When FeS2 (powder, pyrite, maximum of quadrupole distribution, minor phase in chalcopyrite sample, for Fe, 110 K) is measured, the quadrupole splitting is 0.61 mm/s.